{"formula": "Rh (Fm-3m, fcc)", "source": "measured", "melting point [K]": 2237}
{"formula": "N2H5Cl (solid)", "source": "measured", "melting point [K]": 362.15}
{"formula": "AgCuSe (incongruent, peritectic)", "source": "measured", "melting point [K]": 1033}
{"formula": "Os (hcp)", "source": "measured", "melting point [K]": 3283}